Q: What unit cell has been measured for ZrN (fcc)?
A: a = 4.578 Å.

Q: What unit cell has been measured for ErSi1.66 (P6/mmm, AlB2 type)?
A: a = 3.799 Å, c = 4.09 Å.

Q: What unit cell has been measured for FePd (L1_0)?
A: a = 3.855 Å, c = 3.714 Å.

Q: What unit cell has been measured for CaY9Si5BO26 (P63/m, apatite)?
A: a = 9.28 Å, c = 6.78 Å.

Task: give the experimental result for Ba2CaOsO6 (Fm-3m, double perovskite).
Answer: unit cell a = 8.319 Å

Q: What unit cell has been measured for V3O5 (low-temperature phase, just below the structural transition, 428 K)?
A: a = 9.87 Å, b = 5.052 Å, c = 7.012 Å.

Task: give the experimental result for La0.64Ca0.04TiO3 (powder, orthorhombic perovskite, 298 K).
Answer: unit cell a = 7.747 Å, b = 7.721 Å, c = 7.784 Å

Q: What unit cell has been measured for SrMoO3 (cubic perovskite)?
A: a = 3.976 Å.